When EuS (cubic, 298 K) is measured, the standard entropy is 95.4 J/(mol K).
Researchers measured CsI3 (orthorhombic) and found that its standard entropy is 238 J/(mol K).
When AlI3 (298 K) is measured, the standard entropy is 190.1 J/(mol K).
When Mg3Bi2 (298 K) is measured, the standard entropy is 191.9 J/(mol K).
When Ni (Debye extrapolation below 15 K, 298 K) is measured, the standard entropy is 30 J/(mol K).
When Se (298 K) is measured, the standard entropy is 42 J/(mol K).
When K (Im-3m, bcc, 298 K) is measured, the standard entropy is 64.68 J/(mol K).
When WO2Cl2 is measured, the standard entropy is 200.83 J/(mol K).
When ZnCl2 (298 K) is measured, the standard entropy is 112 J/(mol K).
When Ti (α, 298 K) is measured, the standard entropy is 30.67 J/(mol K).
Researchers measured Al(NO3)3(H2O)6 (298 K) and found that its standard entropy is 468 J/(mol K).
Researchers measured KClO4 (orthorhombic) and found that its standard entropy is 151 J/(mol K).
When Ca(BO2)2 (298 K) is measured, the standard entropy is 104.85 J/(mol K).
Researchers measured Mg2SiO4 (Pnma, forsterite (α), 298 K) and found that its standard entropy is 94.1 J/(mol K).
Researchers measured AgNO2 (298.15 K) and found that its standard entropy is 128.1 J/(mol K).
Researchers measured CuN3 and found that its standard entropy is 100.42 J/(mol K).